Reported measurements

KH2PO4 (at 347 nm, along c) | experimental | refractive index 1.487
AsS (P21/c, at 589 nm, realgar, least principal value) | experimental | refractive index 2.54